Task: give the experimental result for KHSO4.
Answer: formation enthalpy -276.1 kcal/mol

Task: give the experimental result for Ca(PO3)2 (amorphous, 298 K).
Answer: formation enthalpy -587 kcal/mol